Laboratory data

formula	electron mobility (measured) [cm²/(V s)]
ZnO (film, 5e+20 carriers per cm³, undoped, rf sputtered, Hall)	27
SnO2 (film, F-doped, on glass, annealed 300 C in air, Hall)	40
SiC (298 K)	220
In0.03Ga0.97As0.99N0.01 (film, 1.2e+18 carriers per cm³, n-type HBT base layer, MOCVD-grown, carriers is nominal doping)	350
In2O3 (film, 7e+20 carriers per cm³, Sn-doped, rf-sputtered in Ar at 550 C)	38
Pb0.845Ag0.005Sn0.15Se (Fm-3m, 1.6e+19 carriers per cm³, rock-salt, n-type, Sb-doped, Ag counter-doped, Hall, 298 K)	577
GaAs (film, 7.3e+14 carriers per cm³, n-type, unintentionally doped epilayer, 77 K)	152000
CdO (film, undoped, sputtered in argon/oxygen 90:10, 2030 A thick, Hall, 298 K)	4.2